Laboratory data

composition & method & diffusion prefactor D0 [cm²/s] \\
\hline
Zr (β, for V, 1143 to 1473 K) & experiment & 0.0076 \\
Si (for Cr, 1200 to 1500 K) & experiment & 0.01 \\
Fe (Im-3m, bcc, for C) & experiment & 0.004 \\
CdS (for Cd, 670 to 1000 K) & experiment & 1.1e-05 \\
Si (for As, along [111], 1368 to 1654 K) & experiment & 0.32 \\
AgCl (for Zn, 625 to 714 K) & experiment & 4.5 \\
Cu (fcc, for T, 720 to 1200 K) & experiment & 0.00612 \\
KCl (above 400 C, neutron irradiated, for Ar) & experiment & 0.00079 \\
Be (P63/mmc, hcp, for Be, in the basal plane) & experiment & 0.5 \\
Ni0.948Co0.052 (for C, 773 to 1073 K) & experiment & 0.4 \\
Sc2O3 (chemical diffusion, oxidation of substoichiometric oxide in air, for O) & experiment & 0.000772 \\
Zr (polycrystal, β, for Mo, 1173 to 1908 K) & experiment & 1.99e-06 \\
SiO2 (amorphous, fused silica, molecular oxygen diffusion, for O) & experiment & 0.00028 \\
Cu (for Sn, 973 to 1348 K) & experiment & 0.82 \\
Zr0.92Al0.08 (interdiffusion, for Al, 1373 to 1573 K) & experiment & 0.0092 \\
InAs (for Ag, 730 to 1200 K) & experiment & 0.00073 \\